Experimental results

According to lab measurements, Mn15Si26 (343 K) has a thermal conductivity of 0.075 W/(cm K). According to lab measurements, SiC (β, along [111], 2273 K) has a thermal conductivity of 0.12 W/(cm K).